KC24 (stage 2, to stage 3 with denser C8K in-plane packing, 298 K) was studied experimentally, and its transition pressure equals 3.3 kbar.
GaP (polycrystal, to unidentified structure, not cubic or beta-Sn, possibly tetragonal) was studied experimentally, and its transition pressure equals 220 kbar.